Reported measurements

Researchers measured ScCl3 and found that its melting point is 1240 K.
Researchers measured LaF3 and found that its melting point is 1760 K.